Experimental results

Task: give the experimental result for HoB4 (298 K).
Answer: work function 3.41 eV

Q: What work function has been measured for LaB6?
A: 2.2 eV.

Task: give the experimental result for Cr (zero-temperature intercept of linear fit in T).
Answer: work function 4.58 eV

Task: give the experimental result for NbN (film, MOCVD film, few at.% C and O).
Answer: work function 4.72 eV

Q: What work function has been measured for Mn (average of many determinations)?
A: 3.83 eV.

Task: give the experimental result for Fe (bcc).
Answer: work function 4.7 eV

Task: give the experimental result for Al (average of literature values).
Answer: work function 4.2 eV

Q: What work function has been measured for Cu (mean of literature values)?
A: 4.47 eV.